Laboratory data

Si3N4 (amorphous, film, at 546 nm, vapor deposited, 298 K) | lab-measured | refractive index 2
RbH2AsO4 (at 546 nm, tetragonal I, in the basal plane, 298 K) | lab-measured | refractive index 1.6
Al (at 600 nm) | lab-measured | refractive index 0.95
FeSO4(OH)(H2O)2 (Pnma, at 589 nm, parabutlerite, middle principal value) | lab-measured | refractive index 1.7